Values from experiment

formula	electron mobility (lab-measured) [m²/(V s)]
GaAs (LEC undoped, semi-insulating, 300 K)	0.45
Ge (intrinsic, 298 K)	0.4
Si (1.5e+10 carriers per cm³, intrinsic, 300 K)	0.14
Sn (gray, 298 K)	0.2
ZnTe	0.03
Bi0.95Sb0.05 (5.5e+18 carriers per cm³, 0.05 at% Te doped, single-ellipsoid tensor component mu33, along c, 80 K)	2.3
Bi0.95Sb0.05 (1.4e+17 carriers per cm³, undoped, single-ellipsoid tensor component mu33, along c, 80 K)	34.1
KBr (at liquid-helium temperature, ordinary purity, photoexcited carriers)	2.5